Values from experiment

Measurements on Nd (300 K) yield a standard entropy of 17.54 cal/(mol K).